{"formula": "EuCu3Mn4O12 (Im-3, A-site-ordered perovskite)", "source": "measured", "magnetic order": "ferrimagnetic"}
{"formula": "LiFeO2 (γ)", "source": "measured", "magnetic order": "antiferromagnetic"}
{"formula": "La0.5Sr0.5MnO3 (film, epitaxial on LSAT, nearly unstrained, metallic)", "source": "measured", "magnetic order": "ferromagnetic"}
{"formula": "Ni3Al (weak itinerant ferromagnet, bulk crystalline)", "source": "measured", "magnetic order": "ferromagnetic"}
{"formula": "Li3Fe2(PO4)3 (P21/c, α, monoclinic)", "source": "measured", "magnetic order": "antiferromagnetic"}
{"formula": "BiFeO3 (R3c, G-type, weak ferromagnetic canting)", "source": "measured", "magnetic order": "antiferromagnetic"}
{"formula": "Fe2O3 (hematite, well-crystallized, 4.2 K)", "source": "measured", "magnetic order": "antiferromagnetic"}
{"formula": "CeCu2Si2 (tetragonal)", "source": "measured", "magnetic order": "antiferromagnetic"}
{"formula": "Fe3Al (ordered structure)", "source": "measured", "magnetic order": "ferromagnetic"}
{"formula": "Co2B (I4/mcm, Al2Cu type)", "source": "measured", "magnetic order": "ferromagnetic"}
{"formula": "YMnO3 (P63cm, hexagonal, A-type, noncollinear triangular Mn spins)", "source": "measured", "magnetic order": "antiferromagnetic"}
{"formula": "CoO (rock-salt)", "source": "measured", "magnetic order": "antiferromagnetic"}
{"formula": "Cr (bcc)", "source": "measured", "magnetic order": "antiferromagnetic"}
{"formula": "EuH2 (semiconductor)", "source": "measured", "magnetic order": "ferromagnetic"}
{"formula": "Cr (spin-density wave, below Néel temperature)", "source": "measured", "magnetic order": "antiferromagnetic"}
{"formula": "Pb2NiReO6 (perovskite)", "source": "measured", "magnetic order": "ferrimagnetic"}
{"formula": "Mn3Si2Te6", "source": "measured", "magnetic order": "ferrimagnetic"}
{"formula": "Ce7Ni3 (incommensurate spin density wave)", "source": "measured", "magnetic order": "antiferromagnetic"}
{"formula": "La2CuO4 (T/O)", "source": "measured", "magnetic order": "antiferromagnetic"}
{"formula": "Nd(OH)3 (P63/m)", "source": "measured", "magnetic order": "antiferromagnetic"}
{"formula": "Nd2CuO4 (undoped, quasi-2D S=1/2 Heisenberg)", "source": "measured", "magnetic order": "antiferromagnetic"}
{"formula": "HoMo6S8 (polycrystal, reentrant superconductor)", "source": "measured", "magnetic order": "ferromagnetic"}
{"formula": "FePt (CuAuI type)", "source": "measured", "magnetic order": "ferromagnetic"}
{"formula": "(NH4)Fe3(SO4)2(OH)6 (R-3m, jarosite)", "source": "measured", "magnetic order": "antiferromagnetic"}